Measured properties

formula	hole mobility (lab-measured) [cm²/(V s)]
ZnTe (film, 2.5e+17 carriers per cm³, p-type, polycrystalline, 1 at.% Cu, annealed at 400 C, Hall, 298 K)	21
Si (high purity, 298 K)	450
Ge (minority carriers in n-type, drift)	1700
ZnO (film, 3.4e+20 carriers per cm³, p-type, As-doped from GaAs substrate, annealed at 700 C, Hall)	24
CrSi2 (8.5e+20 carriers per cm³, p-type, in the basal plane, Hall, 298 K)	10
Ba7.58Eu0.22Ga15.85Sn30.39 (I-43m, 2e+20 carriers per cm³, type-VIII clathrate, p-type, Ga flux, Hall, 300 K)	1.4
SnSe (1e+18 carriers per cm³, p-type, 300 K)	115
Cu2O (film, undoped, sputtered, annealed at 900 C, Hall, 298 K)	50
SiC (4H, at doping of 1e16 cm-3, 298 K)	115
CdS	15
C (Fd-3m, film, 6e+13 carriers per cm³, diamond, B-doped, highly oriented film, 298 K)	278
Pb0.983Eu0.017Se (film, 6.6e+16 carriers per cm³, p-type, epilayer on BaF2, Se enriched, Hall coefficient at 1 T, Hall, 77.4 K)	5900
PtSb2 (1.3e+18 carriers per cm³, p-type, Te doped, Hall, 77 K)	610
GaSb (3.9e+16 carriers per cm³, p-type, compensated with Te, 80 K)	93
Si (Fd-3m, cubic diamond, drift, 298 K)	475
GaN (film, 2e+16 carriers per cm³, p-type, Mg-diffused at 800 C, 298 K)	12